Measured properties

compound	activation energy of ionic conduction (measured) [eV]
MgAl2O4 (conductivity at least partly ionic, 1173 to 1333 K)	1.2